Laboratory data

[experimental] AgZr2 (I4/mmm, C11b): unit cell = a = 3.253 Å
[experimental] Al (Fm-3m, fcc): unit cell = a = 4.052 Å